## B4C
Measured results
linear thermal expansion coefficient: 5.1 10⁻⁶/K

## KCl (550 K)
Measured results
linear thermal expansion coefficient: 47 10⁻⁶/K

## Pt (293 to 873 K)
Measured results
linear thermal expansion coefficient: 9.3 10⁻⁶/K

## Bi (along c)
Measured results
linear thermal expansion coefficient: 15 10⁻⁶/K

## NH4NO3 (II, along c, 363 K)
Measured results
linear thermal expansion coefficient: 50 10⁻⁶/K

## Cd (293 K)
Measured results
linear thermal expansion coefficient: 31 10⁻⁶/K

## WC (mean over a temperature range)
Measured results
linear thermal expansion coefficient: 4.3 10⁻⁶/K

## GaPO4 (powder, low-cristobalite, along a)
Measured results
linear thermal expansion coefficient: 18 10⁻⁶/K

## Mo (293 K)
Measured results
linear thermal expansion coefficient: 5.5 10⁻⁶/K

## LiI (Fm-3m, NaCl structure, 298 K)
Measured results
linear thermal expansion coefficient: 59 10⁻⁶/K

## W (bcc, 180 K)
Measured results
linear thermal expansion coefficient: 3.7 10⁻⁶/K

## Sb (rhombohedral, 294 K)
Measured results
linear thermal expansion coefficient: 11 10⁻⁶/K

## Au (298 K)
Measured results
linear thermal expansion coefficient: 14 10⁻⁶/K

## MgO (273 K)
Measured results
linear thermal expansion coefficient: 9.8 10⁻⁶/K

## K0.835Na0.165AlSi3O8 (microcline, along a, 1273 K)
Measured results
linear thermal expansion coefficient: 18 10⁻⁶/K

## Nb (polycrystal, 293 to 1773 K)
Measured results
linear thermal expansion coefficient: 10 10⁻⁶/K